Laboratory data

By experiment, one obtains for Ho2O3 (298 K) a formation enthalpy of -449.5 kcal/mol.
Measurements on Yb2O3 yield a formation enthalpy of -436 kcal/mol.
By experiment, one obtains for AgIO3 (298 K) a formation enthalpy of -40.9 kcal/mol.
Measurements on TbO1.72 (298 K) yield a formation enthalpy of -227.8 kcal/mol.
Measurements on Mg(ClO4)2(H2O)6 (298 K) yield a formation enthalpy of -584.5 kcal/mol.
By experiment, one obtains for Ti3O5 (298 K) a formation enthalpy of -586.9 kcal/mol.
By experiment, one obtains for BaO2(H2O) a formation enthalpy of -222.9 kcal/mol.
Measurements on Cu(NO3)2 (298 K) yield a formation enthalpy of -73.4 kcal/mol.
Measurements on LaH2 (298 K) yield a formation enthalpy of -45.2 kcal/mol.
By experiment, one obtains for MnSO4(H2O)1 (α, 298 K) a formation enthalpy of -329 kcal/mol.
By experiment, one obtains for CsOH (298 K) a formation enthalpy of -97.72 kcal/mol.
Measurements on Mn(IO3)2 (298 K) yield a formation enthalpy of -160 kcal/mol.